Measured properties

## W (approximate mean, ordinary or slightly elevated temperatures)
Measured results
linear thermal expansion coefficient: 4.5 10⁻⁶/K

## Al2O3(H2O)3 (α, perpendicular to (010), along b, 298 to 373 K)
Measured results
linear thermal expansion coefficient: 11 10⁻⁶/K

## BAs (F-43m, zincblende)
Measured results
linear thermal expansion coefficient: 3.6 10⁻⁶/K

## TiO2 (in the basal plane, 293 K)
Measured results
linear thermal expansion coefficient: 7.1 10⁻⁶/K

## MgO (293 to 773 K)
Measured results
linear thermal expansion coefficient: 12 10⁻⁶/K

## CrB (orthorhombic)
Measured results
linear thermal expansion coefficient: 9.5 10⁻⁶/K

## W (well annealed, 1300 K)
Measured results
linear thermal expansion coefficient: 5.2 10⁻⁶/K

## Cd (298 K)
Measured results
linear thermal expansion coefficient: 31 10⁻⁶/K

## YAlO3 (orthorhombic, along a)
Measured results
linear thermal expansion coefficient: 9.5 10⁻⁶/K

## Mg2SiO4 (forsterite, along c, 300 K)
Measured results
linear thermal expansion coefficient: 10 10⁻⁶/K

## NaCl (20 K)
Measured results
linear thermal expansion coefficient: 0.61 10⁻⁶/K

## SiO2 (amorphous, 1073 K)
Measured results
linear thermal expansion coefficient: 0.34 10⁻⁶/K

## SiO2 (amorphous, fused silica, 80 K)
Measured results
linear thermal expansion coefficient: -0.7 10⁻⁶/K

## Cr (averaged over directions, 100 K)
Measured results
linear thermal expansion coefficient: 2.2 10⁻⁶/K

## Ni3Al (1273 to 1473 K)
Measured results
linear thermal expansion coefficient: 19 10⁻⁶/K

## NbC
Measured results
linear thermal expansion coefficient: 6.8 10⁻⁶/K

## Al2O3 (ceramic, sintered substrate with a few % sintering aid)
Measured results
linear thermal expansion coefficient: 7.3 10⁻⁶/K

## Ta2O5 (film, dual ion beam sputtered)
Measured results
linear thermal expansion coefficient: 4.4 10⁻⁶/K

## AlN (P63mc, wurtzite)
Measured results
linear thermal expansion coefficient: 4.1 10⁻⁶/K

## InSb (cubic, 300 K)
Measured results
linear thermal expansion coefficient: 5 10⁻⁶/K

## Cu (1000 K)
Measured results
linear thermal expansion coefficient: 22 10⁻⁶/K

## Er (along a, 700 K)
Measured results
linear thermal expansion coefficient: 7.1 10⁻⁶/K

## Y (along a)
Measured results
linear thermal expansion coefficient: 6 10⁻⁶/K

## Y (P63/mmc, hcp)
Measured results
linear thermal expansion coefficient: 11 10⁻⁶/K